[measured] LiB3O5 (d21 (= d16), principal dielectric axes): second-harmonic coefficient = -0.67 pm/V
[measured] YCa4O(BO3)3 (at 1064.2 nm, d13): second-harmonic coefficient = -0.92 pm/V
[measured] LiIO3 (α, d33): second-harmonic coefficient = 4.5 pm/V
[measured] LiNbO3 (at 1064 nm, d22, congruent melt, Li/Nb = 0.946): second-harmonic coefficient = 2.3 pm/V
[measured] CuGaSe2 (at 10600 nm, tetragonal, d36): second-harmonic coefficient = 27 pm/V
[measured] LiInSe2 (d32, fundamental 2.1-2.45 um): second-harmonic coefficient = 7.8 pm/V
[measured] MgBaF4 (at 1064 nm, d33, relative to d36 of KDP): second-harmonic coefficient = 0.009 pm/V
[measured] GaSe (d22): second-harmonic coefficient = 88.5 pm/V
[measured] AgGaSe2 (at 9271.4 nm, d36, absolute value): second-harmonic coefficient = 41.4 pm/V
[measured] KIO2F2 (at 1064 nm, d31, sign undetermined, relative to LiIO3 d33): second-harmonic coefficient = 0.57 pm/V
[measured] ZnTe (F-43m, at 1058 nm, zincblende, d36, relative to CdS d33): second-harmonic coefficient = 89.6 pm/V
[measured] KH2PO4 (at 351 nm, d36): second-harmonic coefficient = 0.5 pm/V
[measured] LiB3O5 (at 1064 nm, d32, axes XYZ = a,c,b): second-harmonic coefficient = 0.85 pm/V
[measured] LiNbO3 (at 1064 nm, d33, congruent composition): second-harmonic coefficient = -29.7 pm/V
[measured] ZnO (at 1058 nm, d33): second-harmonic coefficient = -5.86 pm/V
[measured] ZnS (at 1058 nm, α, d33): second-harmonic coefficient = 11.37 pm/V
[measured] Ag3AsS3 (at 10600 nm, proustite, d15, magnitude, sign given as ±): second-harmonic coefficient = 11.3 pm/V
[measured] LiGaO2 (at 1064.2 nm, d33, magnitude; sign opposite to d32; relative to KDP d36): second-harmonic coefficient = 0.566 pm/V
[measured] ZnGeP2 (at 10600 nm, chalcopyrite, d36): second-harmonic coefficient = 68.9 pm/V
[measured] Li2SO4(H2O) (at 1064.2 nm, d23): second-harmonic coefficient = 0.33 pm/V
[measured] KNbO3 (film, d31, film on MgO, possibly multidomain): second-harmonic coefficient = 5.1 pm/V
[measured] Ca(IO3)2(H2O)6 (at 1064 nm, d15): second-harmonic coefficient = 0.57 pm/V
[measured] CsB3O5 (at 1064.2 nm, d14, measured relative to d22 of BBO): second-harmonic coefficient = 1.08 pm/V
[measured] NH4H2PO4 (d36): second-harmonic coefficient = 0.57 pm/V
[measured] KTiOAsO4 (at 1320 nm, d24, relative to d15 of KTP): second-harmonic coefficient = 2.4 pm/V
[measured] PbNb4O11 (at 1064.2 nm, d32): second-harmonic coefficient = -5.87 pm/V
[measured] BiB3O6 (d36): second-harmonic coefficient = 2.4 pm/V
[measured] KH2AsO4 (at 694.3 nm, d36): second-harmonic coefficient = 0.45 pm/V
[measured] LiGaS2 (d31): second-harmonic coefficient = 5.7 pm/V
[measured] YCa4O(BO3)3 (at 1064.2 nm, d32): second-harmonic coefficient = 2.03 pm/V
[measured] CdGeAs2 (at 10600 nm, d36): second-harmonic coefficient = 282 pm/V